Experimental results

- UIn3 (Pm-3m, AuCu3 type, for U-In): bond length (experimental) 3.25 Å
- KF (cation-anion distance, half the cubic cell edge, for K-F): bond length (experimental) 2.66 Å
- CuPrO2 (R-3m, delafossite, for Cu-O): bond length (experimental) 1.789 Å
- K2PtH6 (for Pt-H): bond length (experimental) 1.64 Å
- GeO2 (trigonal, for Ge-O): bond length (experimental) 1.74 Å
- Ag (amorphous, film, possibly impurity stabilized, for Ag-Ag): bond length (experimental) 2.9 Å
- NiS (R3m, millerite, natural crystal, about 1.9% Fe and 0.4% Co on Ni site, for Ni-S): bond length (experimental) 2.26 Å
- BaSi4O9 (P3, barium germanate type, mean of ten Ba-O bonds within 3.2 A, for Ba-O): bond length (experimental) 2.898 Å
- Na5P3O10 (P to unshared O, for P-O): bond length (experimental) 1.5 Å
- CuGaTe2 (I-42d, chalcopyrite, for Ga-Te): bond length (experimental) 2.58 Å
- Na2Ca3Al2F14 (verneite, average over seven-fold coordination, for Na-F): bond length (experimental) 2.431 Å
- ErRh4B4 (I41/acd, LuRu4B4 type, for Rh-B): bond length (experimental) 2.14 Å
- Al2SiO5 (P-1, kyanite, average over fourth Al site, for Al-O): bond length (experimental) 1.896 Å
- Cs3VCl6(H2O)4 (Immm, for V-O): bond length (experimental) 1.969 Å
- Na6MnCl8 (Fm-3m, powder, Mg6MnO8 type, Na-Cl(1), for Na-Cl, 300 K): bond length (experimental) 2.8069 Å
- NdVO4 (I41/amd, powder, zircon, for V-O): bond length (experimental) 1.7076 Å